Laboratory data

XeF2 (tetragonal, triple point) was studied experimentally, and its melting point equals 129 °C.
As measured, GaP (under 33 atm phosphorus vapour) is found to have a melting point of 1470 °C.
As measured, CaWO4 (scheelite) is found to have a melting point of 1620 °C.
As measured, CsHg2 is found to have a melting point of 208 °C.
Pd13Be12 was studied experimentally, and its melting point equals 1450 °C.
Ti0.85Ru0.15 (bcc, congruent minimum of solid solution) was studied experimentally, and its melting point equals 1550 °C.
As measured, Cu (cubic) is found to have a melting point of 1080 °C.
YBa2Cu3O7 (incongruent (peritectic), oxygen-deficient O7-δ, in air) was studied experimentally, and its melting point equals 1020 °C.
Al (99.99% pure) was studied experimentally, and its melting point equals 660 °C.
As measured, HfB2 is found to have a melting point of 3380 °C.
As measured, CsSnPS4 (monoclinic, congruent) is found to have a melting point of 536 °C.
Zn (hcp) was studied experimentally, and its melting point equals 420 °C.
As measured, B4C (rhombohedral, listed as melting or decomposition) is found to have a melting point of 2420 °C.
Al6Si2O13 (ceramic, mullite) was studied experimentally, and its melting point equals 1890 °C.
As measured, Ti2Co (incongruent, peritectic) is found to have a melting point of 1060 °C.
TbI3 was studied experimentally, and its melting point equals 957 °C.
N2H6Br2 (solid) was studied experimentally, and its melting point equals 195 °C.
Se (trigonal (γ-Se)) was studied experimentally, and its melting point equals 220 °C.
Ce2O3 (P-3m1, La2O3 type, in hydrogen) was studied experimentally, and its melting point equals 2160 °C.
XeF6 (solid) was studied experimentally, and its melting point equals 48 °C.
As measured, Rh (fcc) is found to have a melting point of 1960 °C.
As measured, GaSb is found to have a melting point of 725 °C.
NO3F (solid, triple point) was studied experimentally, and its melting point equals -175 °C.
As measured, GaY (congruent) is found to have a melting point of 1380 °C.
BiCl3 was studied experimentally, and its melting point equals 235 °C.
As measured, Ag (pure, oxygen-free) is found to have a melting point of 961 °C.
As measured, Be12Ti is found to have a melting point of 1520 °C.
W was studied experimentally, and its melting point equals 3410 °C.
As measured, PtF6 is found to have a melting point of 61 °C.
BaZrO3 was studied experimentally, and its melting point equals 2700 °C.
As measured, Ni12P5 (incongruent, approximate) is found to have a melting point of 1150 °C.
As measured, Ho2O3 (approximate) is found to have a melting point of 2400 °C.